{"formula": "BaSO4 (barite, isotropic polycrystalline average)", "source": "measured", "Poisson's ratio": 0.33}
{"formula": "Sn", "source": "measured", "Poisson's ratio": 0.33}
{"formula": "U (Cmcm, polycrystal, α)", "source": "measured", "Poisson's ratio": 0.192}
{"formula": "SiO2 (amorphous, Type III, wet synthetic)", "source": "measured", "Poisson's ratio": 0.17}